According to lab measurements, Re (hexagonal) has a melting point of 3459 K.
In the laboratory, SO2 (rhombic) shows a melting point of 197.69 K.